Y2Co14B by measurement -> magnetic order ferromagnetic
CsMnF3 (easy-plane anisotropy) by measurement -> magnetic order antiferromagnetic
LaRh6B4 (weak itinerant ferromagnet) by measurement -> magnetic order ferromagnetic
CePd0.5Ni0.5 (Cmcm, CrB type) by measurement -> magnetic order ferromagnetic
MnO2 (β) by measurement -> magnetic order antiferromagnetic
Ni (ccp) by measurement -> magnetic order ferromagnetic
HoSb (NaCl type) by measurement -> magnetic order antiferromagnetic
MnCl2(H2O)2 (antiferromagnetic order within chains) by measurement -> magnetic order antiferromagnetic
MnAu (β) by measurement -> magnetic order antiferromagnetic
Cs3C60 (A15) by measurement -> magnetic order antiferromagnetic
RbCrF3 by measurement -> magnetic order antiferromagnetic
Mn1.77Sn (P63/mmc, Ni2In type) by measurement -> magnetic order ferrimagnetic
GdSb (Fm-3m, NaCl type) by measurement -> magnetic order antiferromagnetic
Dy3Al5O12 (Ia-3d, garnet, zero-field state, below critical field) by measurement -> magnetic order antiferromagnetic
NdCrO3 (perovskite) by measurement -> magnetic order antiferromagnetic
Sm3Fe5O12 (garnet) by measurement -> magnetic order ferrimagnetic
Cr0.22(Bi0.15Sb0.85)1.78Te3 (film, 5 quintuple layers thick, on sapphire (0001), 1.5 K) by measurement -> magnetic order ferromagnetic
CrCl3 (P3112) by measurement -> magnetic order antiferromagnetic
EuC6 (frustrated triangular spin lattice, low field) by measurement -> magnetic order antiferromagnetic
Ba3FeU2O9 (ordered perovskite) by measurement -> magnetic order ferrimagnetic
Ca2Fe1.5Mn0.5O5 (brownmillerite, Gy-type at low temperature) by measurement -> magnetic order antiferromagnetic
Fe3Ge (P63/mmc, powder, DO19) by measurement -> magnetic order ferromagnetic
Na0.33V2O5 (β, charge-ordered insulating ground state) by measurement -> magnetic order antiferromagnetic
Eu0.7Y0.3MnO3 (incommensurate spiral) by measurement -> magnetic order antiferromagnetic